MgAl2O4 (spinel, 300 K) | experimental | elastic constant C12 168.7 GPa
MgO | experimental | elastic constant C12 95 GPa
Li (Im-3m, bcc, 78 K) | experimental | elastic constant C12 12.5 GPa
C (Fd-3m, diamond, isotopically enriched, 99.2% 13C) | experimental | elastic constant C12 124.8 GPa
AgGaS2 (tetragonal, 298 K) | experimental | elastic constant C12 58.4 GPa
ZnS (F-43m, zincblende) | experimental | elastic constant C12 64.4 GPa
(Fe0.76Mg0.21Ca0.03)3Al2Si3O12 (Ia-3d, garnet) | experimental | elastic constant C12 112.5 GPa
Ti (P63/mmc, hcp, 573 K) | experimental | elastic constant C12 96.7 GPa
Ti (P63/mmc, hcp, 73 K) | experimental | elastic constant C12 87.1 GPa
Rb (Im-3m, bcc, extrapolated to 4.2 K from 78-170 K data, 4.2 K) | experimental | elastic constant C12 2.88 GPa
Al70Pd24Mn6 (icosahedral quasicrystal, 298 K) | experimental | elastic constant C12 74.9 GPa
Zr (P63/mmc, α (hcp), adiabatic, 298 K) | experimental | elastic constant C12 73.04 GPa
Ga (orthorhombic, adiabatic, 273 K) | experimental | elastic constant C12 33 GPa
Ag3AsS3 (proustite, 298 K) | experimental | elastic constant C12 31.7 GPa
Zr (hexagonal, 298 K) | experimental | elastic constant C12 74 GPa
Pb5(SiO4)(VO4)2 (hexagonal, 293 K) | experimental | elastic constant C12 25 GPa
Co (P63/mmc, hcp, 523 K) | experimental | elastic constant C12 161.8 GPa
ZnSO4(H2O)7 (orthorhombic, 298 K) | experimental | elastic constant C12 17.2 GPa
Fe0.94Si0.06 (cubic, 298 K) | experimental | elastic constant C12 135.5 GPa
Ni (adiabatic, 293 K) | experimental | elastic constant C12 156.1 GPa
Al (cubic, 298 K) | experimental | elastic constant C12 60.41 GPa
Mg1.7Fe0.22SiH0.16O4 (Fd-3m, ringwoodite, hydrous, 1.0 wt% H2O, zero-pressure value from fit) | experimental | elastic constant C12 116.2 GPa
GaSb (302 K) | experimental | elastic constant C12 41.2 GPa
Fe (Fm-3m, γ (fcc), adiabatic, approximate, 1428 K) | experimental | elastic constant C12 122 GPa
BaSO4 (barite, 298 K) | experimental | elastic constant C12 46.14 GPa
YNi2B2C (77 K) | experimental | elastic constant C12 143.9 GPa
ThO2 (Fm-3m, fluorite) | experimental | elastic constant C12 106 GPa
Hg5Ga2Te8 (77 K) | experimental | elastic constant C12 31.4 GPa
MgAl2O4 (Fd-3m, spinel, adiabatic, natural crystal before heat treatment, 298 K) | experimental | elastic constant C12 168.9 GPa
GaSb (293 K) | experimental | elastic constant C12 40.33 GPa
AgBr (bromyrite, 673 K) | experimental | elastic constant C12 16.2 GPa
BaF2 (adiabatic, 298 K) | experimental | elastic constant C12 38.5 GPa